Values from experiment

[experimental] Er2Co7B3 (P6/mmm, 298 K): unit cell = c = 12.87 Å
[experimental] SrF2 (Fm-3m, fluorite type (C1)): unit cell = a = 5.794 Å
[experimental] NbMn2 (P63/mmc, C14): unit cell = a = 4.87 Å, c = 7.97 Å
[experimental] Ca10Ce29(CO3)39F29 (B19S10): unit cell = a = 7.19 Å
[experimental] FeP2 (loellingite, 298 K): unit cell = a = 4.973 Å
[experimental] Ni54.3Mn25.4Ga20.3 (polycrystal, tetragonal non-modulated martensite, cubic-derived axes, c/a above 1, 298 K): unit cell = a = 5.392 Å, c = 6.701 Å
[experimental] CuGaSe2 (I-42d, chalcopyrite): unit cell = a = 5.614 Å, c = 11.022 Å
[experimental] Pr (P63/mmc, α, 4H, 298 K): unit cell = a = 3.673 Å, c = 11.835 Å
[experimental] Ni3Sn4 (Ni3Sn4 type): unit cell = a = 12.45 Å
[experimental] MgGa2O4 (Fd-3m, spinel): unit cell = a = 8.279 Å
[experimental] BaTiO3 (tetragonal, phase stable 0 to 120 C): unit cell = a = 3.994 Å, c = 4.034 Å
[experimental] Fe3Fe2Al(Si3AlO10)(OH)8 (chamosite): unit cell = a = 5.363 Å, b = 9.306 Å, c = 14 Å
[experimental] Mn(ClO4)2(H2O)6 (H4_11 (Mg(ClO4)2(H2O)6 type), pseudo-hexagonal cell): unit cell = a = 15.7 Å, c = 5.3 Å
[experimental] Mg24Dy5: unit cell = a = 11.246 Å
[experimental] Be2Ti (Fd-3m, Cu2Mg type (C15)): unit cell = a = 6.448 Å
[experimental] Nd1.1088Fe4B4 (P42/n, commensurate superstructure cell, 298 K): unit cell = c = 144.57 Å